Values from experiment

formula, source, bond length [Å]
"TiS2 (CdX2 type (layered), for Ti-S)", experimental, 2.428
Be(OH)2 (for O-H), experimental, 0.956
"Pt3O4 (Pm-3n, powder, NaxPt3O4 type, for Pt-O)", experimental, 1.974
"Ar (Fm-3m, A1, for Ar-Ar, 40 K)", experimental, 3.755
"Cu(NH3)4(CuBr2)2 (I4/mmm, Cu(I) site, for Cu-Br)", experimental, 2.503
"PtSb2 (pyrite type, for Pt-Sb, 298 K)", experimental, 2.669
"La3.6Ba2.4Cu2O10 (P4/mbm, powder, tetragonal, for Cu-O)", experimental, 1.9214
"Zn2Te3O8 (shortest Te-O distance, Te(1) site, for Te-O)", experimental, 1.83